{"formula": "SiO2 (quartz, approximate value, for Cs, along c)", "source": "measured", "activation energy of diffusion [kJ/mol]": 138}